Reported measurements

Fe (Fm-3m, γ (fcc), coherent precipitates in Cu matrix, for Fe) was studied experimentally, and its ordered moment equals 0.7 μB.

As measured, NpS (Fm-3m, for Np, 4.2 K) is found to have an ordered moment of 0.9 μB.

As measured, YCo2Fe2B (6i site, for Fe, 300 K) is found to have an ordered moment of 1.3 μB.

As measured, Nd2Co7B3 (P6/mmm, 2c site, for Co, 2 K) is found to have an ordered moment of 1.5 μB.

As measured, CrCl2 (Pnnm, for Cr, 4.2 K) is found to have an ordered moment of 3.68 μB.

As measured, FeS (hexagonal, for Fe) is found to have an ordered moment of 4 μB.

Pr2Fe14B (P42/mnm, 8j1 site, for Fe, 77 K) was studied experimentally, and its ordered moment equals 3.3 μB.

DyPd2Si2 (for Dy) was studied experimentally, and its ordered moment equals 9.6 μB.

TlFeS2 (C2/m, moment perpendicular to chain, for Fe) was studied experimentally, and its ordered moment equals 1.85 μB.

CeRhIn5 (tetragonal, for Ce) was studied experimentally, and its ordered moment equals 0.8 μB.

As measured, NpCo2 (Fd-3m, cubic Laves phase (MgCu2 type), for Co) is found to have an ordered moment of 0.15 μB.

As measured, Tb3Fe5O12 (Ia-3d, powder, garnet, for Tb, 400 K) is found to have an ordered moment of 0.6 μB.

Y3Co11B4 (Co 2c site, for Co, 2 K) was studied experimentally, and its ordered moment equals 1.7 μB.

Y2Fe14B (16k1 site, for Fe, 4.2 K) was studied experimentally, and its ordered moment equals 2.25 μB.

As measured, Ho (basal-plane component, cone helical phase, for Ho, in the basal plane) is found to have an ordered moment of 9.5 μB.

As measured, Zn3Mn (α, for Mn) is found to have an ordered moment of 2.5 μB.

RbMnF4 (powder, for Mn, 1.5 K) was studied experimentally, and its ordered moment equals 2.47 μB.

Nd2RhSi3 (AlB2-derived hexagonal, for Nd, 4.2 K) was studied experimentally, and its ordered moment equals 3.2 μB.

As measured, La2CuO4 (orthorhombic, vacuum annealed 200 C, TN 85 K, for Cu) is found to have an ordered moment of 0.26 μB.

Mn3O4 (I41/amd, hausmannite, tetrahedral A site, for Mn, 29 K) was studied experimentally, and its ordered moment equals 3.78 μB.

Cr (maximum moment in bulk, for Cr) was studied experimentally, and its ordered moment equals 0.59 μB.

As measured, ErAl2 (Fd-3m, C15, for Er) is found to have an ordered moment of 8.3 μB.

As measured, RbFeBr3 (P63cm, powder, collinear model, one-third of Fe moments zero, for Fe, 4.5 K) is found to have an ordered moment of 2 μB.

RbNiCl3 (P63/mmc, hexagonal, for Ni, 4.2 K) was studied experimentally, and its ordered moment equals 1.5 μB.

As measured, Mn (α, site II, for Mn) is found to have an ordered moment of 1.7 μB.

As measured, USb (for U, 4 K) is found to have an ordered moment of 2.64 μB.

As measured, Pd3Fe (atomically ordered, for Pd) is found to have an ordered moment of 0.45 μB.

As measured, UAs (for U, 78 K) is found to have an ordered moment of 1.93 μB.

CeRh2Ge2 (for Ce) was studied experimentally, and its ordered moment equals 2.15 μB.

HoNi2B2C (for Ho, 1.6 K) was studied experimentally, and its ordered moment equals 8.9 μB.

As measured, Nd2Fe12Si2BH1.9 (P42/mnm, 4g site, for Nd, 2 K) is found to have an ordered moment of 3.2 μB.

NdMnSi2 (Cmcm, TbFeSi2 type, for Nd) was studied experimentally, and its ordered moment equals 1.8 μB.